Values from experiment

La6CoGe2S14 (hexagonal) by measurement -> unit cell c = 5.811 Å
MgGa2S4 (MgGa2S4 type, monoclinic (mC84)) by measurement -> unit cell a = 12.74 Å, b = 22.54 Å, c = 6.43 Å
Ba3S(GeOS3) (orthorhombic) by measurement -> unit cell a = 12.352 Å, b = 6.258 Å, c = 12.174 Å
Pb3O4 by measurement -> unit cell a = 8.819 Å, b = 8.807 Å, c = 6.564 Å